| Material | Bandgap (eV) |
|---|---|
| antimony selenide (Sb₂Se₃) | 1.2 |
| dilanthanum triselenide (La₂Se₃) | 2.3 |
| La₂SnSe₅ | 1.65 |
| copper zinc tin selenide | 1.0 |
| Se0.5Te0.5 | 0.75 |
| CuGa₃Se₅ | 1.82 |